Values from experiment

composition	refractive index (measured)
LiB3O5 (at 1060 nm, greatest principal value, 293 K)	1.606
ZnSe (polycrystal, at 3300 nm, hot-pressed, microcrystalline)	2.4
Ta2O5 (film, at 633 nm, ion beam sputtered, no ion assist)	2.0929
CaZnSiO3(OH)2 (Cc, at 589 nm, clinohedrite, least principal value)	1.662
BaSO4 (at 589 nm, barite)	1.6
Ca2FeSiAlO7 (at 589 nm, iron gehlenite (melilite group), in the basal plane)	1.726
Gd3Ga5O12 (at 589 nm, garnet, approximate)	1.97
CaAl2Si2O8 (at 589 nm, svyatoslavite, middle principal value)	1.578
ZnS (at 104.8 nm)	0.76
Ba0.25Sr0.75Nb2O6 (at 1064.2 nm, in the basal plane)	2.249
PbO (median index)	2.61
Mg3(SO4)B2O4(OH)2(H2O)4 (Pnma, at 589 nm, sulfoborite, middle principal value)	1.536